Laboratory data

[lab-measured] Li (enthalpy of sublimation): cohesive energy = 159.4 kJ/mol
[lab-measured] Sc (atomisation enthalpy at 298 K from standard-state element, 298 K): cohesive energy = 377.8 kJ/mol
[lab-measured] Tm (hcp, atomization enthalpy at 298.15 K, not 0 K, 298.15 K): cohesive energy = 247.3 kJ/mol
[lab-measured] Fe (sublimation enthalpy at 25 C, 298 K): cohesive energy = 405 kJ/mol
[lab-measured] Ga (enthalpy of atomization at 298.15 K, 298.15 K): cohesive energy = 277 kJ/mol
[lab-measured] Zr (P63/mmc, hcp): cohesive energy = 609.6 kJ/mol
[lab-measured] Tm (standard enthalpy of atomization): cohesive energy = 232 kJ/mol
[lab-measured] Rb (enthalpy of sublimation): cohesive energy = 82 kJ/mol
[lab-measured] ScSb: cohesive energy = 774 kJ/mol
[lab-measured] Li (enthalpy of sublimation to atoms): cohesive energy = 162 kJ/mol
[lab-measured] Rh (enthalpy of atomisation at 298 K, not 0 K, 298 K): cohesive energy = 557 kJ/mol
[lab-measured] V (heat of sublimation at 25 C, 298 K): cohesive energy = 510.2 kJ/mol
[lab-measured] Ni (Fm-3m, A1 (fcc), enthalpy of sublimation at 298 K, 298 K): cohesive energy = 430.1 kJ/mol
[lab-measured] Re: cohesive energy = 775 kJ/mol
[lab-measured] Ag (standard atomisation enthalpy at 298 K, 298 K): cohesive energy = 284.6 kJ/mol
[lab-measured] Th (atomisation enthalpy at 298.15 K, 298 K): cohesive energy = 598.3 kJ/mol
[lab-measured] Tm (P63/mmc, hcp): cohesive energy = 247.02 kJ/mol
[lab-measured] Mo (bcc, atomisation enthalpy at 298 K, 298 K): cohesive energy = 659 kJ/mol
[lab-measured] Ga: cohesive energy = 269 kJ/mol
[lab-measured] Pd (atomisation enthalpy at 298 K, 298 K): cohesive energy = 376.6 kJ/mol
[lab-measured] Li (standard atomisation enthalpy): cohesive energy = 159 kJ/mol
[lab-measured] Ag (atomisation enthalpy at 298 K, 298 K): cohesive energy = 289 kJ/mol
[lab-measured] W (standard enthalpy of atomization): cohesive energy = 849 kJ/mol
[lab-measured] Cu (Fm-3m, fcc, heat of sublimation, standard conditions): cohesive energy = 340 kJ/mol
[lab-measured] Cs (standard enthalpy of atomisation): cohesive energy = 78.2 kJ/mol
[lab-measured] Dy (enthalpy of sublimation): cohesive energy = 290.4 kJ/mol
[lab-measured] Ag (standard atomisation enthalpy at 298 K, 298.15 K): cohesive energy = 289.2 kJ/mol
[lab-measured] Au (enthalpy of atomization): cohesive energy = 368 kJ/mol
[lab-measured] Cs (standard enthalpy of atomisation): cohesive energy = 76.5 kJ/mol
[lab-measured] Tl (enthalpy of atomization at 298 K, 298 K): cohesive energy = 180 kJ/mol
[lab-measured] Te (enthalpy of atomisation at 298 K, 298 K): cohesive energy = 200 kJ/mol
[lab-measured] Pt (Fm-3m, fcc, standard enthalpy of atomization, 298 K): cohesive energy = 566 kJ/mol